Experimental results

NdBa2Cu3O6.94 (rare-earth sublattice) by measurement -> magnetic order antiferromagnetic
CoF3 (rhombohedral, VF3-related) by measurement -> magnetic order antiferromagnetic
NH4NiF3 (6H) by measurement -> magnetic order ferrimagnetic
Pr (P63/mmc, α, double hexagonal close-packed, sine-wave modulated, moments on half of the hexagonal planes) by measurement -> magnetic order antiferromagnetic
Zn0.98Ni0.01V0.01O (powder, observed at room temperature, 298 K) by measurement -> magnetic order ferromagnetic
Cu2OSeO3 (P213) by measurement -> magnetic order ferrimagnetic
CeAuGe (P63mc, NdPdSb type) by measurement -> magnetic order ferromagnetic
UO2 (Fm-3m, fluorite, transverse 3-q type) by measurement -> magnetic order antiferromagnetic
NdPd2Ge (Pnma, Fe3C type) by measurement -> magnetic order antiferromagnetic
NdFe4Sb12 (Im-3, filled skutterudite) by measurement -> magnetic order ferromagnetic
HoRh2Si2 (low-temperature phase III, k=(0,0,1)) by measurement -> magnetic order antiferromagnetic
Mn1.75Mg0.25SnO4 (Fd-3m, spinel) by measurement -> magnetic order ferrimagnetic
FeB (Pnma, FeB type) by measurement -> magnetic order ferromagnetic
FeF3 (P6/mmm, hexagonal tungsten bronze, three sublattices at 120 degrees, 4.2 K) by measurement -> magnetic order antiferromagnetic
GdAu2In (Fm-3m, L2_1 (Heusler)) by measurement -> magnetic order antiferromagnetic
DyCr0.92Al0.08O3 (below 18 K; weakly ferromagnetic above) by measurement -> magnetic order antiferromagnetic
CeAl2 (sinusoidally modulated spin density wave) by measurement -> magnetic order antiferromagnetic
Mn4N (Pm-3m, collinear in first approximation; slight triangular antiferromagnetic component) by measurement -> magnetic order ferrimagnetic
NiTiO3 (R-3, ilmenite) by measurement -> magnetic order antiferromagnetic
Rh1.6Co0.4MnSn (Fm-3m, L2_1 Heusler) by measurement -> magnetic order ferromagnetic
O2 (C2/m, α) by measurement -> magnetic order antiferromagnetic
Fe0.2Cu0.8 (polycrystal, fcc, nanocrystalline, mechanically alloyed metastable solid solution) by measurement -> magnetic order ferromagnetic
Na3RuO4 by measurement -> magnetic order antiferromagnetic
Zn0.96V0.04O (from room-temperature hysteresis, very weak magnetisation, 298 K) by measurement -> magnetic order ferromagnetic
MnSe (rock salt) by measurement -> magnetic order antiferromagnetic
EuErCuTe3 (Cmcm, KZrCuS3 type, below 4.2 K) by measurement -> magnetic order ferrimagnetic
CaBaCo4O7 (Pna21, orthorhombic) by measurement -> magnetic order ferrimagnetic
EuSr5C60 (polycrystal, bcc) by measurement -> magnetic order ferromagnetic
Ni3Mn (atomically ordered) by measurement -> magnetic order ferromagnetic
Ru(NH3)5Cl3 by measurement -> magnetic order antiferromagnetic
TbMn6Sn6 (P6/mmm, HfFe6Ge6 type) by measurement -> magnetic order ferrimagnetic
Cs2CuCl4 by measurement -> magnetic order antiferromagnetic